Values from experiment

compound & method & monoclinic angle β [°] \\
\hline
Fe3Al2B2 & experiment & 98.57 \\
LiTa3O8 (M (intermediate-temperature)) & experiment & 91.53 \\
RbFeS2 (powder, 298 K) & experiment & 112 \\
Zn2(SeO3)Cl2 (β, monoclinic, 123 K) & experiment & 100 \\
CsSm(SO4)2(H2O)4 & experiment & 94.06 \\
Tl2Pb48As82S172 (hendekasartorite) & experiment & 99.034 \\
BaMn8O16 (hollandite, natural mineral, ideal formula) & experiment & 91.03 \\
K2((NpO2)3B10O16(OH)2(NO3)2) (monoclinic, 100 K) & experiment & 90.922 \\